Experiment gives Al2O3 (ceramic, 1273 K) a thermal conductivity of 5.8 W/(m K).